formula	density (experimental) [g/cm³]
Al2O3 (fibre, from specific gravity)	3.99
AlWO3(OH)3 (anthoinite, measured specific gravity)	4.8
Ir (293 K)	22.7
C (Fd-3m, diamond, specific gravity of matching liquid)	3.52
Mn (cubic, 298 K)	7.42
MnF2	4
TiH2 (powder)	3.78
La (293 K)	6.18
NaCa2Si3O8(OH) (pectolite)	2.9
B (β, rhombohedral)	2.356
PbTe (altaite, typical average for mineral)	8.14
MgTi2O4 (Fd-3m, spinel)	4.05
NiSe (R3m, mäkinenite)	7.23
MgB2 (hexagonal, theoretical density)	2.63
TiO2 (rutile)	4.23
P (black, 298 K)	2.62
SrFe12O19 (P63/mmc, M-type (magnetoplumbite))	5.04
Ni(OH)Cl (C19 type, hexagonal 6-layer cell, 293 K)	3.57
B2O3 (amorphous, vitreous, well-annealed, 298 K)	1.81
VSi2 (P6222, C40)	4.63
Pu (γ, orthorhombic, 508 K)	17.14
Ca3(AsO4)2(H2O)10 (P-1, triclinic)	2.38
NaAl2(AlSi3O10)(OH)2 (C2/m, paragonite-1M, calculated from X-ray cell)	2.885
Al2O3 (α)	3.99